Al2O3 (R-3c, sapphire) | experimental | Young's modulus 427.48 GPa
SiC (ceramic, 97-98% pure, with 2-3 wt% Al2O3) | experimental | Young's modulus 420 GPa
Pt (polycrystal, drawn wire) | experimental | Young's modulus 168.33 GPa
Al2O3 (ceramic, commercial AD-995 alumina, specific gravity 3.84, not fully dense) | experimental | Young's modulus 359 GPa
Al5BO9 (ceramic, 99% dense) | experimental | Young's modulus 214 GPa
SiC (ceramic, 0-5% porosity, 294 K) | experimental | Young's modulus 469 GPa
Si (Fd-3m, diamond, direction-dependent, 298 K) | experimental | Young's modulus 170 GPa
Er (hexagonal, 298 K) | experimental | Young's modulus 73.2 GPa
SiC0.76N0.32 (amorphous, 293 K) | experimental | Young's modulus 350 GPa
Co56Ta9B35 (amorphous) | experimental | Young's modulus 246.9 GPa
Gd2O3 (Ia-3, cubic, Mn2O3 type) | experimental | Young's modulus 124 GPa
Al2O3 (density 3900 kg/m3, read from graph, 298 K) | experimental | Young's modulus 377 GPa
Te | experimental | Young's modulus 42.66 GPa
Bi | experimental | Young's modulus 32.9 GPa
Al2O3 | experimental | Young's modulus 412 GPa
Mg (polycrystal, as-extruded, textured, shear polarised along transverse direction, 298 K) | experimental | Young's modulus 42.33 GPa